Reported measurements

According to lab measurements, Sm2O3 (cubic) has a formation enthalpy of -1826 kJ/mol.
In the laboratory, CuN6 shows a formation enthalpy of 586 kJ/mol.
According to lab measurements, MgMoO4 (C2/m, 298 K) has a formation enthalpy of -1401.2 kJ/mol.
In the laboratory, Al2SiO5 (Pnnm, andalusite, optimised to fit calorimetry and reversal experiments, 298 K) shows a formation enthalpy of -2588 kJ/mol.
According to lab measurements, Ag2CdSnSe4 (orthorhombic, 298 K) has a formation enthalpy of -300.8 kJ/mol.
According to lab measurements, KCl (298 K) has a formation enthalpy of -435.7 kJ/mol.
According to lab measurements, Mg3Si2O5(OH)4 (chrysotile, 298.15 K) has a formation enthalpy of -4364.4 kJ/mol.
In the laboratory, UO3 (298.15 K) shows a formation enthalpy of -1223.8 kJ/mol.
In the laboratory, HgSe (298 K) shows a formation enthalpy of -59.5 kJ/mol.
In the laboratory, GeBi4Te7 (298 K) shows a formation enthalpy of -231.7 kJ/mol.
According to lab measurements, PbCl2 (orthorhombic, 298 K) has a formation enthalpy of -359.4 kJ/mol.
According to lab measurements, Cd(NH2)2 (amorphous) has a formation enthalpy of -57.8 kJ/mol.
According to lab measurements, NbGe0.15 (298 K) has a formation enthalpy of -16.69 kJ/mol.
According to lab measurements, ZnTeO3 (amorphous) has a formation enthalpy of -689.6 kJ/mol.
In the laboratory, Ca4Al2(NO3)2(OH)12(H2O)4 (AFm, 298 K) shows a formation enthalpy of -7719.3 kJ/mol.
According to lab measurements, Ag3Sb (298 K) has a formation enthalpy of -23 kJ/mol.
In the laboratory, AuSn4 (η, PtSn4 type) shows a formation enthalpy of -39.5 kJ/mol.
In the laboratory, CaSO4 (298 K) shows a formation enthalpy of -1434.5 kJ/mol.
In the laboratory, (NH4)2SO4 (rhombic, 298 K) shows a formation enthalpy of -1181 kJ/mol.
In the laboratory, Cr3C2 (298 K) shows a formation enthalpy of -85.1 kJ/mol.
In the laboratory, U3Si2 (tetragonal, 298 K) shows a formation enthalpy of -170.7 kJ/mol.
In the laboratory, Fe(OH)3 (precipitated) shows a formation enthalpy of -833 kJ/mol.
In the laboratory, FeI2 (298.15 K) shows a formation enthalpy of -104.6 kJ/mol.
According to lab measurements, Hg2Cl2 (β, tetragonal, 298.15 K) has a formation enthalpy of -265.6 kJ/mol.